{"formula": "Cu0.69Zn0.31 (α, for Cu)", "source": "measured", "diffusion prefactor D0 [cm²/s]": 0.34}
{"formula": "Fe (polycrystal, α, for Ag, 1021 to 1161 K)", "source": "measured", "diffusion prefactor D0 [cm²/s]": 1950}
{"formula": "Al (for Cr, 859 to 923 K)", "source": "measured", "diffusion prefactor D0 [cm²/s]": 1850}
{"formula": "Ge (for As, 853 to 1173 K)", "source": "measured", "diffusion prefactor D0 [cm²/s]": 1.5}
{"formula": "Ni0.5073Ga0.4927 (polycrystal, for Ga, 1083 to 1384 K)", "source": "measured", "diffusion prefactor D0 [cm²/s]": 0.0174}
{"formula": "Cr0.51Fe0.49 (for Cr, 1273 to 1548 K)", "source": "measured", "diffusion prefactor D0 [cm²/s]": 40}
{"formula": "Ge (for Bi, 923 to 1123 K)", "source": "measured", "diffusion prefactor D0 [cm²/s]": 3.3}
{"formula": "Zr (polycrystal, α, for Nb, 1013 to 1130 K)", "source": "measured", "diffusion prefactor D0 [cm²/s]": 6.6e-06}
{"formula": "Fe3O4 (for Fe, 1123 to 1348 K)", "source": "measured", "diffusion prefactor D0 [cm²/s]": 6000}
{"formula": "Ti (polycrystal, β, high-activation-energy term of two-exponential fit, for Nb, 1273 to 1923 K)", "source": "measured", "diffusion prefactor D0 [cm²/s]": 9.5}
{"formula": "Al0.515Ni0.485 (polycrystal, for Co, 1323 to 1623 K)", "source": "measured", "diffusion prefactor D0 [cm²/s]": 0.093}
{"formula": "SiO2 (amorphous, film, for P)", "source": "measured", "diffusion prefactor D0 [cm²/s]": 1e-08}